Values from experiment

Researchers measured NaPO3 (β (Kurrol's salt)) and found that its unit cell is a = 13.92 Å, b = 6.1 Å, c = 13.75 Å. When Er2Pb3Sn3S12 (orthorhombic) is measured, the unit cell is a = 3.9 Å, b = 20.03 Å, c = 11.51 Å. When Cu2ZnSiSe4 (orthorhombic) is measured, the unit cell is b = 6.73 Å. When WGe2 (I4/mmm, β, MoSi2 type, synthesised at high pressure) is measured, the unit cell is a = 3.32 Å, c = 8.19 Å. When ZnAs2 (monoclinic) is measured, the unit cell is a = 9.21 Å, b = 7.64 Å, c = 7.98 Å. Researchers measured MgO (powder, calcined from magnesium nitrate at 700 C, 90 nm crystallites) and found that its unit cell is a = 4.21 Å. Researchers measured Mn2O3 (tetragonally deformed spinel, axes of the deformed cubic spinel cell) and found that its unit cell is a = 8.1 Å, c = 9.4 Å. Researchers measured HoMnO3 (orthorhombic, prepared at high pressure) and found that its unit cell is c = 7.35 Å.